Reported measurements

- Si (amorphous, film, at 1550 nm, telecom C-band, hydrogenated a-Si:H waveguide): refractive index (experimental) 3.6
- GeO2 (P42/mnm, at 589 nm, tetragonal, argutite, in the basal plane): refractive index (experimental) 1.99
- ZnS (film, at 632.8 nm, evaporated, fine-grained polycrystalline): refractive index (experimental) 2.342
- SrB6O10(H2O)4 (at 589 nm, tunellite, greatest principal value): refractive index (experimental) 1.569
- Pb (at 405 nm): refractive index (experimental) 1.56
- CaCO3 (at 500 nm, aragonite, least principal value): refractive index (experimental) 1.53
- Ca5(PO4)3F (fluorapatite, synthetic, approximate value, in the basal plane): refractive index (experimental) 1.633
- MnCl2(H2O)4 (at 589 nm, middle principal value, 298 K): refractive index (experimental) 1.575
- KAlSi3O8 (at 589 nm, sanidine, single value): refractive index (experimental) 1.53
- Ba2NaNb5O15 (at 1064 nm, middle principal value, 293 K): refractive index (experimental) 2.257
- Tl3AsSe3 (along c): refractive index (experimental) 3.16
- Al2O3 (at 589 nm, corundum, mean of highest and lowest indices): refractive index (experimental) 1.765
- MgO (Fm-3m, periclase, average, nominally visible light, 298 K): refractive index (experimental) 1.74
- Na2Sr3Zr(CO3)6(H2O)3 (P1, at 589 nm, weloganite, greatest principal value): refractive index (experimental) 1.648
- ZrSiO4 (I41/amd, at 589 nm, zircon, in the basal plane): refractive index (experimental) 1.93
- Hg2Cl2 (at 589 nm, along c, 298 K): refractive index (experimental) 2.656